- SrCl2(H2O)6 (at 589 nm, along c, 298 K): refractive index (lab-measured) 1.487
- Ca12(PO4)6SiO5 (at 589 nm, steadite, in the basal plane): refractive index (lab-measured) 1.66
- CaAl4O7 (at 589 nm, monoclinic, greatest principal value): refractive index (lab-measured) 1.654
- GaSe0.95Te0.05 (at 630 nm, Sn-doped, in the basal plane): refractive index (lab-measured) 2.8